{"formula": "MgAl2O4 (100 gm load, approximate average over grain sizes, 298 K)", "source": "lab-measured", "Knoop hardness [GPa]": 18}
{"formula": "HfB2 (hexagonal)", "source": "lab-measured", "Knoop hardness [GPa]": 23.5}
{"formula": "Ca5(PO4)3F (apatite)", "source": "lab-measured", "Knoop hardness [GPa]": 3.95}
{"formula": "LiNbO3 ((01-10) face, long edge of indenter along [11-20], along [11-20], 298 K)", "source": "lab-measured", "Knoop hardness [GPa]": 5.3}
{"formula": "ZrO2 (fused abrasive grain, 100 g load)", "source": "lab-measured", "Knoop hardness [GPa]": 11}